Values from experiment

As measured, KCl (from high-temperature sound velocities, elastic, 500 K) is found to have a Debye temperature of 218 K.
Pd (Fm-3m, fcc) was studied experimentally, and its Debye temperature equals 274 K.
As measured, Pt (from low-temperature T^3 heat capacity, calorimetric) is found to have a Debye temperature of 240 K.
As measured, Zn (calorimetric) is found to have a Debye temperature of 300 K.
TaC0.994 was studied experimentally, and its Debye temperature equals 572 K.
Ba was studied experimentally, and its Debye temperature equals 110.15 K.
As measured, Mg70Zn30 (amorphous, metallic glass, high-temperature limit, from second moment of generalized frequency distribution, 273 K) is found to have a Debye temperature of 328 K.
As measured, Ru2Si3 (1.5 to 5 K) is found to have a Debye temperature of 435 K.